Reported measurements

Task: give the experimental result for Mo (Im-3m, bcc, sublimation enthalpy at 25 C, 298 K).
Answer: cohesive energy 664.5 kJ/mol

Task: give the experimental result for Cs (sublimation enthalpy to gaseous atoms).
Answer: cohesive energy 78 kJ/mol